As measured, GaP (at 653 nm) is found to have a refractive index of 3.3.